Values from experiment

By experiment, one obtains for Ba(OH)2 (298.15 K) a heat capacity of 24 cal/(mol K).

By experiment, one obtains for Al(OH)3 (298 K) a heat capacity of 22 cal/(mol K).

By experiment, one obtains for Mg3Al2Si3O12 (pyrope, 298 K) a heat capacity of 78 cal/(mol K).

By experiment, one obtains for Y2(SO4)3(H2O)8 (300 K) a heat capacity of 138 cal/(mol K).

By experiment, one obtains for Sm (298 K) a heat capacity of 6.8 cal/(mol K).

By experiment, one obtains for Sm a heat capacity of 7 cal/(mol K).

By experiment, one obtains for MoCl5 (298 K) a heat capacity of 37 cal/(mol K).

By experiment, one obtains for ThS2 (slightly extrapolated from data at 53-279 K, 298 K) a heat capacity of 17 cal/(mol K).